Laboratory data

compound, source, elastic constant C11 [GPa]
"Al2O3 (R-3c, sapphire (corundum), 298 K)", experimental, 495
"PbZrO3 (cubic perovskite, paraelectric phase, softened close to the antiferroelectric transition temperature)", experimental, 180.3